Another example is BeS, with a band gap of approximately 5.5 eV.

The band gap is 1.0 eV in YbS, against 0.49 eV in NaCu₅S₃.

PuS has a band gap of 0.24 eV.